Reported measurements

## LaSrMn0.5Ni0.5O4 (powder, K2NiF4 type, Curie-Weiss fit above 600 K)
Measured results
Curie-Weiss temperature: -190 K

## HoB4 (fit 82-300 K)
Measured results
Curie-Weiss temperature: -21 K

## Tb (α, fitted from -36 to 102 C)
Measured results
Curie-Weiss temperature: 237 K

## Ho (hcp)
Measured results
Curie-Weiss temperature: 88 K

## Ho (fit 133-300 K)
Measured results
Curie-Weiss temperature: 87 K

## YbNi4P2 (P42/mnm, ZrFe4Si2 type, in the basal plane, 200 to 400 K)
Measured results
Curie-Weiss temperature: -33 K

## TbNiC2 (powder)
Measured results
Curie-Weiss temperature: -10.9 K

## YbInCu4 (polycrystal, Curie-Weiss fit 100-300 K, above valence transition)
Measured results
Curie-Weiss temperature: -14 K

## Ti0.260Co0.242Ga0.498
Measured results
Curie-Weiss temperature: 10 K

## Cs2NaTbCl6 (elpasolite, Curie-Weiss fit only above 0.28 K, up to 4.2 K; singlet ground state)
Measured results
Curie-Weiss temperature: -0.12 K

## FeO (fcc magnetic-ion lattice)
Measured results
Curie-Weiss temperature: -570 K

## EuO
Measured results
Curie-Weiss temperature: 74.2 K

## Ce10Ru15Al75 (amorphous, film, Curie-Weiss fit above 30 K, nominal CeRu2Al10, as-sputtered)
Measured results
Curie-Weiss temperature: -20 K

## MnS (fcc magnetic ion lattice)
Measured results
Curie-Weiss temperature: -528 K

## Mn0.2Mg0.8Er2Se4
Measured results
Curie-Weiss temperature: 8 K

## KCr3(SO4)2(OH)6 (jarosite)
Measured results
Curie-Weiss temperature: -70 K

## MgMnGaO4 (spinel, fit 200 to 700 K)
Measured results
Curie-Weiss temperature: -112 K

## UCu3.5Fe1.5Al7 (polycrystal, modified Curie-Weiss fit above about 100 K)
Measured results
Curie-Weiss temperature: 46.7 K

## Fe (Im-3m, bcc)
Measured results
Curie-Weiss temperature: 1100 K

## CdCr2S4 (Fd-3m, spinel)
Measured results
Curie-Weiss temperature: 152 K

## KFe3(SO4)2(OH)6 (jarosite)
Measured results
Curie-Weiss temperature: -828 K

## Ho2Ir2O7 (Fd-3m, polycrystal, pyrochlore, at 50 Oe)
Measured results
Curie-Weiss temperature: 1.9 K

## CoTiO3 (along c)
Measured results
Curie-Weiss temperature: -174 K

## CeAl3 (P63/mmc, polycrystal, hexagonal DO19, approximate, in 50 kOe)
Measured results
Curie-Weiss temperature: -36 K

## Gd (powder)
Measured results
Curie-Weiss temperature: 302 K

## NpCl4 (body-centred tetragonal)
Measured results
Curie-Weiss temperature: 6.9 K

## NdS (Fm-3m, cubic)
Measured results
Curie-Weiss temperature: -24 K

## GdNi1.85Fe0.15 (Fd-3m, MgCu2 type)
Measured results
Curie-Weiss temperature: 224 K

## ZnMnO3 (high-pressure phase)
Measured results
Curie-Weiss temperature: 6 K

## CaLa0.25Y0.75MnTiO6 (distorted perovskite, sample contains some Y2O3)
Measured results
Curie-Weiss temperature: 50 K

## CdCr2O4 (Fd-3m, spinel)
Measured results
Curie-Weiss temperature: -88 K

## LaMn0.01Ni0.99O3 (fit with temperature-independent susceptibility)
Measured results
Curie-Weiss temperature: -4 K